Researchers measured AlCl3 and found that its heat of fusion is 8.45 kcal/mol. Researchers measured PbBr2 and found that its heat of fusion is 4.43 kcal/mol. When As2O3 (monoclinic, unstable) is measured, the heat of fusion is 6.4 kcal/mol. When FeS is measured, the heat of fusion is 7.73 kcal/mol. When RbI is measured, the heat of fusion is 5.27 kcal/mol. When Pd is measured, the heat of fusion is 4.197 kcal/mol. When Th is measured, the heat of fusion is 3.33 kcal/mol. When GdTl3 (Pm-3m, AuCu3 type) is measured, the heat of fusion is 15.2 kcal/mol.